- PbO (ceramic, bulk density 7.98 g/cm3, 366.5 K): thermal conductivity (lab-measured) 2.16 W/(m K)